Experimental results

According to lab measurements, Mg2Ge (Fm-3m, fluorite, highest measured value) has an electron mobility of 530 cm²/(V s).
According to lab measurements, Zn5In2O8 (layered homologous (ZnO)5In2O3) has an electron mobility of 20 cm²/(V s).
In the laboratory, ZnO (P63mc, wurtzite, 300 K) shows an electron mobility of 100 cm²/(V s).
According to lab measurements, SrMoO3 (film, 3.2e+22 carriers per cm³, perovskite, metallic conductor, 300 K) has an electron mobility of 11 cm²/(V s).
According to lab measurements, ZnO (film, 2.2e+20 carriers per cm³, In-doped, spray deposited, Hall) has an electron mobility of 24 cm²/(V s).
According to lab measurements, ZnO (film, 1.7e+15 carriers per cm³, n-type, N-doped, Zn3N2 oxidized at 800 C, Hall) has an electron mobility of 56.8 cm²/(V s).
According to lab measurements, ZnS has an electron mobility of 102 cm²/(V s).
In the laboratory, Si (1e+15 carriers per cm³, n-type, As-doped, approximate value read from graph, drift, 300 K) shows an electron mobility of 1300 cm²/(V s).
According to lab measurements, Bi1.04Cu1.05Se0.99Cl0.01O (1.8e+18 carriers per cm³, n-type at this temperature, mixed conduction, Hall, 573 K) has an electron mobility of 1.4 cm²/(V s).
According to lab measurements, GaAs has an electron mobility of 8400 cm²/(V s).
According to lab measurements, GaAs (n-type, ND 4.72e15, NA 1.61e15 cm-3, Hall, 77 K) has an electron mobility of 33800 cm²/(V s).
In the laboratory, Ga2O3 (C2/m, film, β, unintentionally doped MOVPE homoepitaxial layer, highest reported, 298 K) shows an electron mobility of 184 cm²/(V s).
According to lab measurements, CdTe (film, 1.4e+13 carriers per cm³, Cl-doped 100 ppm, as-deposited, densely twinned, Hall) has an electron mobility of 0.282 cm²/(V s).
According to lab measurements, BaSnO3 (Pm-3m, cubic perovskite, La-doped, maximum, about 1e20 cm-3 electrons, Hall, 298 K) has an electron mobility of 320 cm²/(V s).
According to lab measurements, InP (typical value, 300 K) has an electron mobility of 5370 cm²/(V s).
In the laboratory, In2O3 (film, 4.3e+20 carriers per cm³, Zr-doped, sputtered on glass at 250 C) shows an electron mobility of 63.3 cm²/(V s).
According to lab measurements, Zn0.96Ga0.04O (film, 5.5e+20 carriers per cm³, n-type, sputtered, dopant level of highest conductivity, Hall, 298 K) has an electron mobility of 20 cm²/(V s).
According to lab measurements, ZnO (film, Al-doped, sputtered at 300 C, before annealing) has an electron mobility of 42 cm²/(V s).
According to lab measurements, GaAs (pure material, phonon-limited, 300 K) has an electron mobility of 8500 cm²/(V s).
In the laboratory, ZnSnN2 (amorphous, film, n-type, annealed at 300 °C, X-ray amorphous with 5-10 nm crystallites, Hall) shows an electron mobility of 0.988 cm²/(V s).
According to lab measurements, CdGa2Se4 (Au-doped, under 1000 lux illumination, 293 K) has an electron mobility of 17 cm²/(V s).
In the laboratory, Al0.83Ga0.17As (6.4e+17 carriers per cm³, n-type, Si-containing, Hall, 300 K) shows an electron mobility of 140 cm²/(V s).
According to lab measurements, C (Fd-3m, film, diamond, P-doped, 7e16 cm-3 phosphorus, Hall, 300 K) has an electron mobility of 660 cm²/(V s).
According to lab measurements, HgI2 (along c, drift, 298 K) has an electron mobility of 100 cm²/(V s).